Experiments find that Pb3Sb8S15 (fülöppite) has a unit cell of a = 16.9 Å, b = 11.69 Å, c = 13.39 Å.
Experiment gives CoO(OH) (R-3m, heterogenite) a unit cell of a = 2.849 Å, c = 13.13 Å.
Experiments find that LaS (Fm-3m, NaCl type) has a unit cell of a = 5.842 Å.
Experiments find that NaPrO2 (I41/amd, α-LiFeO2 type) has a unit cell of a = 4.762 Å, c = 10.961 Å.
Experiment gives BN (hexagonal, 293 K) a unit cell of a = 2.51 Å, c = 6.69 Å.
Experiment gives LiLa3SiS7 (hexagonal) a unit cell of a = 10.339 Å, c = 5.751 Å.
Experiment gives C60O (fcc, high-temperature phase, above 278 K) a unit cell of a = 14.185 Å.
Experiment gives Co5(OH)8OOH (double-layer, similar to C19) a unit cell of a = 3.06 Å, c = 23.4 Å.
Experiments find that Ge3Bi2Te6 (trigonal) has a unit cell of c = 62.64 Å.
Experiment gives In (tetragonal, face-centred tetragonal conventional cell, 298 K) a unit cell of a = 4.59 Å, c = 4.94 Å.
Experiments find that Cs2AgBi(NO2)6 has a unit cell of a = 11.19 Å.
Experiments find that VN (Fm-3m, NaCl type) has a unit cell of a = 4.17 Å.
Experiment gives Zr0.8N0.2 (α, N in solid solution) a unit cell of a = 3.26 Å, c = 5.215 Å.
Experiment gives ZrO2 (P42/nmc, film, tetragonal, phase in plasma-sprayed ZrO2-CaO coating, may contain Ca) a unit cell of a = 3.596 Å, c = 5.177 Å.
Experiments find that SrTiO3 (perovskite, cubic or pseudocubic cell) has a unit cell of a = 3.92 Å.
Experiment gives CaWO4 (I41/a, scheelite) a unit cell of a = 5.257 Å, c = 11.372 Å.